AlP (F-43m, zincblende, indirect, excitonic gap, photoluminescence, 4 K) | lab-measured | band gap 2.5 eV
InN | lab-measured | band gap 0.69 eV
KTiNbO5 (powder) | lab-measured | band gap 3.6 eV
ZnS (P63mc, wurtzite, direct, 300 K) | lab-measured | band gap 3.91 eV
HgSb4S8 | lab-measured | band gap 1.68 eV
Al2O3 (amorphous, film) | lab-measured | band gap 7.5 eV
CuInSe2 (chalcopyrite, p-type) | lab-measured | band gap 1.05 eV
BN (hexagonal) | lab-measured | band gap 5.96 eV
ZnS (α) | lab-measured | band gap 3.8 eV
LiZnAs | lab-measured | band gap 1.51 eV
GaSb | lab-measured | band gap 0.74 eV
GaAs (direct, mainly room-temperature values) | lab-measured | band gap 1.43 eV